Measured properties

According to lab measurements, BaTiO3 (tetragonal, unclamped, along a) has a static permittivity of 2920.
In the laboratory, CsBr (Pm-3m, CsCl structure, 75 K) shows a static permittivity of 6.5.
According to lab measurements, ZnO (zincite, unclamped, in the basal plane) has a static permittivity of 8.7.
In the laboratory, AlN (P63mc, wurtzite) shows a static permittivity of 9.1.
According to lab measurements, Ca5Co4(VO4)6 (ceramic, microwave, sintered at 875 C) has a static permittivity of 10.
According to lab measurements, KCl (Fm-3m, sylvite, static or low frequency) has a static permittivity of 4.9.
According to lab measurements, Al2O3 (at 3 GHz, 300 K) has a static permittivity of 9.8.
In the laboratory, Sr4NaSb3O12 (cubic, at 1 MHz) shows a static permittivity of 8.4.
In the laboratory, Ba4.2Sm9.2Ti18O54 (ceramic, microwave frequency) shows a static permittivity of 82.
According to lab measurements, Ba0.7Sr0.3Ti0.95Nb0.05O3 (film, 300 nm thick film, Au and Pt electrodes) has a static permittivity of 250.
According to lab measurements, La0.9Nd0.1NbO4 (ceramic, at microwave frequency) has a static permittivity of 20.
In the laboratory, CaTiO3 (ceramic, approximate, at 7 GHz) shows a static permittivity of 170.